Experimental results

## InSb (optical absorption edge, 80 to 300 K)
Experimental results
temperature slope of the gap: -0.28 meV/K

## C (Fd-3m, diamond, indirect gap, 135 to 300 K)
Experimental results
temperature slope of the gap: -0.05 meV/K